Experimental results

compound	Debye temperature (experimental) [K]
Cu (elastic)	332
PbS (elastic, 300 K)	213
Nd (Debye fit near T/theta = 0.3, calorimetric)	150
Cr	440
Li (bcc, 298 K)	448
Zn (fitted from about one third of Debye temperature up to it, resistivity)	175
Pu (determined at low temperature)	150
Rh	340
B	1370
Cu (Fm-3m, fcc, 298 K)	315
Gd (P63/mmc, hcp, diffraction, 298 K)	165
AlN	850
Ar (solid, 45 K)	90
Mg (best overall fit to heat capacity data, calorimetric)	400
NaI (Fm-3m, NaCl structure, low-temperature limit, elastic, 0 K)	167.5
Fe2O3 (low-temperature limit, from T^3 law, calorimetric)	660
Ge (fit where Cv is about half the Dulong-Petit value, calorimetric)	360
B (R-3m, beta-rhombohedral)	1219
RbI	109
Au (bulk sample, X-ray Debye temperature, diffraction)	177
ZnS (F-43m, zinc blende, effective value at T, above true T^3 region, calorimetric, 19 K)	270
SnS (elastic)	198
KBr (from elastic constants, elastic)	173
Sb (calorimetric)	207